Experimental results

As (within layer, for As-As) by measurement -> bond length 2.51 Å